YBa2Cu3O6.95 (orthorhombic, 5p1/2, relative to Fermi level, for Ba) by measurement -> core-level binding energy 15.3 eV
Os (5s, for Os) by measurement -> core-level binding energy 83 eV
Sr (3d3/2, for Sr) by measurement -> core-level binding energy 135.9 eV
LiNi0.5Mn0.5O2 (layered, 2p3/2, Mn3+, for Mn) by measurement -> core-level binding energy 641.1 eV
Zr(OH)4 (1s, for O) by measurement -> core-level binding energy 531.2 eV
CeO2 (Fm-3m, film, fluorite, O 1s, lattice oxygen component, for O) by measurement -> core-level binding energy 529.3 eV
WO3 (4f7/2, for W) by measurement -> core-level binding energy 36.5 eV
K2PdCl4 (Pd 3d5/2, referenced to Pd metal at 335.5 eV, for Pd) by measurement -> core-level binding energy 338.1 eV
SiO2 (Si 2s, for Si) by measurement -> core-level binding energy 154.8 eV
CoO (2p3/2, for Co) by measurement -> core-level binding energy 780 eV
Pr2(SO4)3(H2O)8 (3d3/2, relative to vacuum level, for Pr) by measurement -> core-level binding energy 960.8 eV
Al2O3 (film, 2p, minor component of passive film on Ti-6Al-4V, for Al) by measurement -> core-level binding energy 74.3 eV
Si (2p1/2, for Si) by measurement -> core-level binding energy 99.8 eV
Ba0.9Mg0.1MnO3 (powder, 2H hexagonal perovskite, O 1s, lattice oxygen component; minor secondary phases present, for O) by measurement -> core-level binding energy 528.9 eV
YBa2Cu3O7 (2p1/2 (L2), for Cu) by measurement -> core-level binding energy 953 eV
V (3s, for V) by measurement -> core-level binding energy 66 eV
Cs (5s, for Cs) by measurement -> core-level binding energy 23 eV
ZrV2 (2p3/2, relative to Fermi level, for V) by measurement -> core-level binding energy 512.1 eV
CsAlSi2O6 (pollucite, 3d, natural mineral, for Cs) by measurement -> core-level binding energy 724.6 eV
TiO2 (3p, for Ti) by measurement -> core-level binding energy 37 eV
Dy (5p, for Dy) by measurement -> core-level binding energy 26.3 eV
AlN (Al 2p, for Al) by measurement -> core-level binding energy 74.5 eV
Fe2O3 (α, O 1s main peak, conventional (non-templated) sintered sample, for O) by measurement -> core-level binding energy 530.1 eV
Sc (2p1/2, apparently relative to vacuum level, for Sc) by measurement -> core-level binding energy 407.08 eV
Be (1s, relative to vacuum level, for Be) by measurement -> core-level binding energy 115.6 eV
V2O3 (O 1s, for O) by measurement -> core-level binding energy 530.1 eV
K2SnF6 (3d5/2, for Sn) by measurement -> core-level binding energy 488.8 eV
Fe3O4 (2p3/2, for Fe) by measurement -> core-level binding energy 711.2 eV
Mg(OH)2 (film, Mg 2p, component in passive film, for Mg) by measurement -> core-level binding energy 50.35 eV
Ti0.37N0.41O0.21 (film, 1s, after sputter cleaning, C 1s reference 284.5 eV, for O) by measurement -> core-level binding energy 529.8 eV
CdPdF4 (3d5/2, for Pd) by measurement -> core-level binding energy 337.7 eV
Ca12Al14O33 (amorphous, 2p, C12A7 glass, for Al) by measurement -> core-level binding energy 74 eV